Measurements on NaLiMn8Si10O28(OH)2 (at 589 nm, nambulite, least principal value) yield a refractive index of 1.707.
By experiment, one obtains for CaMg(CO3)2 (at 589 nm, dolomite, mean of principal indices) a refractive index of 1.622.
Measurements on TiO2 (Pbca, at 589 nm, brookite, natural mineral with trace impurities, least principal value) yield a refractive index of 2.59.
By experiment, one obtains for Cu3AsS4 (enargite, middle principal value) a refractive index of 2.93.
By experiment, one obtains for Na2Al2Si3O10(H2O)2 (at 589 nm, natrolite) a refractive index of 1.48.
Measurements on Mg3Si2O5(OH)4 (at 589 nm, chrysotile) yield a refractive index of 1.55.
Measurements on MgSO3(H2O)6 (at 589 nm, in the basal plane) yield a refractive index of 1.511.
Measurements on Mg2Al2SiO5(OH)4 (at 589 nm, amesite, least principal value) yield a refractive index of 1.588.
By experiment, one obtains for KMg3(AlSi3O10)(OH)2 (at 589 nm, phlogopite, mineral) a refractive index of 1.56.
By experiment, one obtains for CsCl (Pm-3m, at 589 nm, B2) a refractive index of 1.6398.
By experiment, one obtains for ZnSiF6(H2O)6 a refractive index of 1.3824.
By experiment, one obtains for Y2O3 (at 589 nm, B-type, only one index listed) a refractive index of 1.97.
Measurements on Be2(OH)(BO3) (Pbca, at 589 nm, hambergite, natural crystal, Madagascar, least principal value) yield a refractive index of 1.5536.
Measurements on Hg2OCl (at 671 nm, least principal value) yield a refractive index of 2.35.
By experiment, one obtains for Cu2(OH)3Cl (at 589 nm, botallackite, least principal value) a refractive index of 1.775.
Measurements on AlN (at 413 nm, hexagonal) yield a refractive index of 2.15.
By experiment, one obtains for Na2S2O6(H2O)2 (at 589 nm, least principal value) a refractive index of 1.482.
By experiment, one obtains for K2Pt(NO2)2Cl4 (isomer with NO2 trans to Cl, least principal value) a refractive index of 1.708.
Measurements on CaTiSiO5 (C2/c, at 589 nm, titanite, least principal value) yield a refractive index of 1.8802.
Measurements on SiO2 (point group 32, along c) yield a refractive index of 1.555.
Measurements on MnSn(OH)6 (at 589 nm, tetrawickmanite, along c) yield a refractive index of 1.72.
By experiment, one obtains for Na2Al2Si3O10(H2O)2 (at 589 nm, natrolite, mean of the principal indices) a refractive index of 1.48.
By experiment, one obtains for In0.53Ga0.47As (film, at 632.8 nm) a refractive index of 3.93.
By experiment, one obtains for KAlSi3O8 (at 589 nm, orthoclase, least principal value) a refractive index of 1.52.
By experiment, one obtains for CaSO4(H2O)2 (at 535 nm, gypsum, middle principal value, 378 K) a refractive index of 1.5213.
By experiment, one obtains for Na2Mg(SO4)2(H2O)5 (at 589 nm, konyaite, greatest principal value) a refractive index of 1.474.
By experiment, one obtains for BAsO4 (at 589 nm, tetragonal, in the basal plane) a refractive index of 1.681.
By experiment, one obtains for Mn (at 257 nm) a refractive index of 0.661.
Measurements on CuFe6(PO4)4(OH)8(H2O)4 (P-1, at 589 nm, chalcosiderite, least principal value) yield a refractive index of 1.775.
By experiment, one obtains for PbTe (film, approximate) a refractive index of 5.1.
By experiment, one obtains for Mg3SiO4F2 (at 589 nm, norbergite, middle principal value) a refractive index of 1.552.
Measurements on Si3N4 (amorphous, film, at 632.8 nm, typical value) yield a refractive index of 2.